Measured properties

[measured] Ca6Al2(SO4)3(OH)12(H2O)26 (ettringite, listed as specific gravity): density = 1.8 g/cm³
[measured] Se (P3121, hexagonal A8): density = 4.845 g/cm³